[lab-measured] TiC (cubic, theoretical (fully dense)): density = 4.92 g/cm³
[lab-measured] NaI (initial density of shock-compression sample): density = 3.67 g/cm³
[lab-measured] BaSr0.5U0.5O3 (perovskite, from unit-cell volume): density = 6.693 g/cm³
[lab-measured] CrSi2 (P6222, C40): density = 5 g/cm³
[lab-measured] Ca6Al2S3O18(H2O)32: density = 1.73 g/cm³
[lab-measured] CaSO4 (anhydrite): density = 2.92 g/cm³
[lab-measured] BaSO4 (powder, barite, specific gravity, filler grade, 298 K): density = 4.46 g/cm³
[lab-measured] Ca2B14O20(OH)6(H2O)5 (P21/c, ginorite): density = 2.14 g/cm³
[lab-measured] CoO (Fm-3m, rock salt, X-ray density, 299 K): density = 6.438 g/cm³
[lab-measured] NbSi2: density = 5.69 g/cm³
[lab-measured] CaB2O4 (III, high-pressure form): density = 3.052 g/cm³
[lab-measured] K2S (cubic, 298 K): density = 1.74 g/cm³
[lab-measured] Cs2NaLaBr6 (elpasolite, Ce-doped): density = 3.93 g/cm³
[lab-measured] Li7Sn3 (P21/m, monoclinic, directly measured density): density = 3.72 g/cm³
[lab-measured] Ce2(SO4)3 (monoclinic or orthorhombic): density = 3.912 g/cm³
[lab-measured] (NH3OH)2GeF6(H2O)2 (298 K): density = 2.229 g/cm³